Experimental results

| composition | linear thermal expansion coefficient [10⁻⁶/K], experimental |
|---|---|
| Sn (gray, 110 to 255 K) | 5.4 |
| BeAl2O4 (chrysoberyl, along c, 298 K) | 5.6 |
| H2O (P63/mmc, ice Ih, 100 K) | 10 |
| Fe (Im-3m, bcc, high-purity iron, 273 to 373 K) | 12.1 |
| Y3Al5O12 (Ia-3d, garnet, doped with 1 at% Nd, along [111], 273 to 523 K) | 7.8 |
| Sn (along c, 273 to 373 K) | 30.9 |
| La0.85Sr0.15Cr0.98Cu0.02O3 (ceramic) | 9.91 |
| Yb2W3O12 (along a, 473 to 1073 K) | -10.2 |
| Al2O3 (ceramic, 99% purity, 298 to 1073 K) | 8 |
| SiC (ceramic, mean up to about 1000 C) | 4 |
| SiO2 (amorphous, silica glass, type I, 293 K) | 0.49 |
| Fe0.6368Ni0.3053Co0.0579 (composition converted from wt%, 293 to 373 K) | 0.1 |
| Ca5(PO4)3(OH) (P63/m, hydroxyapatite) | 11 |
| MnTe (P63/mmc, α, NiAs type, mean over range up to 1291 K, along c) | 33.7 |
| ZnS (Cleartran grade, 298 K) | 7.9 |
| NaAlSi2O6 (jadeite, along c, 297 to 1073 K) | 6.3 |